By experiment, one obtains for (Bi0.2Na0.2K0.2La0.2Sr0.2)(Ti0.8Sc0.2)O3 a breakdown field of 220 kV/cm.

Measurements on Ba0.3Sr0.7TiO3 (ceramic, spark plasma sintered, grain size 880 nm, mixed tetragonal and cubic) yield a breakdown field of 230 kV/cm.